composition, source, longitudinal speed of sound [km/s]
"Al2O3 (trigonal, along [100])", measured, 11
"(ZrO2)0.835(Y2O3)0.165 (Fm-3m, fluorite, Hill average from single-crystal constants, 298 K)", measured, 7.4
"MgSiO3 (orthorhombic perovskite, direction given as direction cosines to a, b, c, along [-0.7071 0.7071 0.0025], 298 K)", measured, 11
"Pb5(SiO4)(VO4)2 (hexagonal, Hill average of single-crystal stiffnesses, 298 K)", measured, 3.4
"PbF2 (Fm-3m, fluorite, Hill average of single-crystal elastic constants, 300 K)", measured, 3.4
"MgAl2O4 (isotropic average from single-crystal moduli, 750 K)", measured, 9.7
"SiO2 (quartz, isotropic polycrystalline average)", measured, 6.1
"Al2O3 (R-3c, polycrystal, α-corundum structure, bulk density 3.974 g/cm3)", measured, 11
CaMgSi2O6 (diopside), measured, 7.7
Na0.88Ca0.12Al1.12Si2.88O8 (albite), measured, 6.6
"GaAs (along [111], 293 K)", measured, 5.4
"Ag3AsS3 (proustite, along c, 293 K)", measured, 2.6
"V (along [110], 293 K)", measured, 6
"SiC (ceramic, pressureless sintered Regular Hexoloy, residual porosity, density 3.152 g/cm3)", measured, 12
"GaAs (along [111], 300 K)", measured, 5.4
Ta, measured, 4.2